As measured, K (298 K) is found to have a pressure derivative of the bulk modulus of 3.98.

As measured, SnO2 (P42/mnm, cassiterite, adiabatic) is found to have a pressure derivative of the bulk modulus of 5.5.

Fe5Si3 (P63/mcm, hexagonal P6_3/mcm) was studied experimentally, and its pressure derivative of the bulk modulus equals 3.6.

As measured, BeO is found to have a pressure derivative of the bulk modulus of 4.4.

As measured, UO2 (Fm-3m, powder, fluorite, uncertainty 2) is found to have a pressure derivative of the bulk modulus of 7.

As measured, K (adiabatic bulk modulus, isothermal pressure derivative, 298 K) is found to have a pressure derivative of the bulk modulus of 3.97.

As measured, Na (bcc, adiabatic bulk modulus, isothermal pressure derivative, 298 K) is found to have a pressure derivative of the bulk modulus of 3.6.

Y was studied experimentally, and its pressure derivative of the bulk modulus equals 2.4.

Ni (powder, Birch equation of state fit, micrometre grains, to 47 GPa, 298 K) was studied experimentally, and its pressure derivative of the bulk modulus equals 4.89.

Ag (adiabatic) was studied experimentally, and its pressure derivative of the bulk modulus equals 6.09.

As measured, AgBr (bromyrite) is found to have a pressure derivative of the bulk modulus of 5.9.

AgGaS2 (isothermal) was studied experimentally, and its pressure derivative of the bulk modulus equals 6.

As measured, Y (isothermal) is found to have a pressure derivative of the bulk modulus of 2.2.

UAs (6-coordinate) was studied experimentally, and its pressure derivative of the bulk modulus equals 2.7.

As measured, SiO2 (quartz) is found to have a pressure derivative of the bulk modulus of 6.1.

Kr (solid, 4 K) was studied experimentally, and its pressure derivative of the bulk modulus equals 7.2.

Al was studied experimentally, and its pressure derivative of the bulk modulus equals 4.74.

KBr (298 K) was studied experimentally, and its pressure derivative of the bulk modulus equals 5.1.

Pb was studied experimentally, and its pressure derivative of the bulk modulus equals 5.8.

LiF (powder, from equation-of-state fit) was studied experimentally, and its pressure derivative of the bulk modulus equals 4.3.

Pd (Fm-3m, isothermal) was studied experimentally, and its pressure derivative of the bulk modulus equals 5.3.

As measured, SiO2 (P42/mnm, stishovite (rutile type), isothermal, data to 16 GPa) is found to have a pressure derivative of the bulk modulus of 2.6.

MgO (Fm-3m, rock salt, isothermal, from single-crystal elastic constants, 300 K) was studied experimentally, and its pressure derivative of the bulk modulus equals 3.87.

As measured, Ca (isothermal, 298 K) is found to have a pressure derivative of the bulk modulus of 2.616.

Pb (Fm-3m, fcc) was studied experimentally, and its pressure derivative of the bulk modulus equals 5.8.

NiTe was studied experimentally, and its pressure derivative of the bulk modulus equals 4.9.

As measured, Fe2SiO4 (Pnma, powder, fayalite) is found to have a pressure derivative of the bulk modulus of 5.

Rb (298 K) was studied experimentally, and its pressure derivative of the bulk modulus equals 3.37.

As measured, Mg2SiO4 (polycrystal, β, adiabatic, finite strain fit to 12.5 GPa, 298 K) is found to have a pressure derivative of the bulk modulus of 4.5.

MgAl2O4 (isothermal) was studied experimentally, and its pressure derivative of the bulk modulus equals 4.19.

As measured, CsI is found to have a pressure derivative of the bulk modulus of 5.6.

GdAlO3 was studied experimentally, and its pressure derivative of the bulk modulus equals 5.1.